[experimental] Fe5Ge3 (P63/mmc, β, B8_2, 2d site, paramagnetic state, for Fe, 520 K): quadrupole splitting = 0.37 mm/s
[experimental] AgAu(CN)4 (for Au, 4.2 K): quadrupole splitting = 7.5 mm/s
[experimental] BaFe12O19 (ceramic, 4f2 octahedral site, for Fe): quadrupole splitting = 0.099 mm/s
[experimental] ZnFeF5(H2O)7 (Fe3+ in FeF5(OH2) octahedra, for Fe, 297 K): quadrupole splitting = 0.59 mm/s